compound & method & linear thermal expansion coefficient [10⁻⁶/K] \\
\hline
W (bcc, annealed, 273 to 773 K) & experiment & 4.45 \\
(Fe0.97Cr0.03)3C (polycrystal, cementite, mean from 293 K to Curie temperature, along c, 293 K) & experiment & 9 \\
Fe2O3 (373 to 1473 K) & experiment & 12.5 \\
Mn (γ, 1400 K) & experiment & 45.2 \\
ZrN (approximate) & experiment & 7.5 \\
ZrSiO4 (ceramic, zircon, average) & experiment & 4 \\
ZnO (P63mc, wurtzite, along a, 300 K) & experiment & 6.51 \\
Al (polycrystal, 99.0% purity, annealed, 298 to 573 K) & experiment & 25.6 \\
Ru (along c, 600 K) & experiment & 10.4 \\
RbZr2(PO4)3 (R-3c, rhombohedral, NaZr2(PO4)3 type, average linear coefficient, 293 to 1273 K) & experiment & -0.36 \\
Cr2AlC & experiment & 13.3 \\
CdGa2Se4 (along c, 300 to 873 K) & experiment & 4.9 \\
(La0.6Sr0.4)0.99Fe0.8Co0.2O3 (oxygen content 3-delta, 373 to 1273 K) & experiment & 19.5 \\
KNO3 (paraelectric, calcite type, along c, 423 K) & experiment & 243.21 \\
In (polycrystal, 273 to 373 K) & experiment & 31.9 \\
Zn (283 to 373 K) & experiment & 26.28 \\